Reported measurements

Measurements on Gd (P63/mmc, hcp, 273 to 298 K) yield a linear thermal expansion coefficient of 6.4 10⁻⁶/K.
Measurements on UO2 (ceramic, typical value, 293 to 1273 K) yield a linear thermal expansion coefficient of 9 10⁻⁶/K.
Measurements on U0.8Pu0.2N (1000 K) yield a linear thermal expansion coefficient of 8.2 10⁻⁶/K.
Measurements on KBr yield a linear thermal expansion coefficient of 40 10⁻⁶/K.
By experiment, one obtains for S (298 K) a linear thermal expansion coefficient of 67.48 10⁻⁶/K.
Measurements on Cu (polycrystal, cast commercial copper, 99.95% min Cu+Ag, 293 to 573 K) yield a linear thermal expansion coefficient of 16.9 10⁻⁶/K.
Measurements on MgO (ceramic, typical insulator ceramic) yield a linear thermal expansion coefficient of 12.8 10⁻⁶/K.
By experiment, one obtains for Au0.244Cu0.756 (273 to 593 K) a linear thermal expansion coefficient of 15.7 10⁻⁶/K.